Values from experiment

Experiments find that PbFe6(SO4)4(OH)12 (at 589 nm, plumbojarosite, in the basal plane) has a refractive index of 1.9. Experiments find that Ca5(AsO4)3F (P63/m, at 589 nm, svabite, natural mineral, in the basal plane) has a refractive index of 1.7.